Experimental results

compound & method & unit cell \\
\hline
CeRhGe3 (I4mm, BaNiSn3 type) & experiment & a = 4.398 Å \\
VO2 (P42/mnm, rutile, tetragonal high-temperature phase) & experiment & a = 4.53 Å, c = 2.869 Å \\
Ta3B2 (P4/mbm, tetragonal, U3Si2 type) & experiment & a = 6.184 Å, c = 3.286 Å \\
Ni2In (NiAs type) & experiment & a = 4.2 Å \\
NH4NO3 (P-421m, II) & experiment & a = 5.719 Å, c = 4.933 Å \\
MgSb2O4 (PbPb2O4 type) & experiment & a = 8.462 Å, c = 5.919 Å \\
Ni1.8In (P63/mmc, NiAs type) & experiment & a = 4.18 Å, c = 5.15 Å \\
IrSi (orthorhombic) & experiment & a = 5.558 Å, b = 3.211 Å, c = 6.273 Å \\